Laboratory data

Ho0.75Pr0.25Al2 (4.2 K) | lab-measured | saturation moment per atom 2.09 μB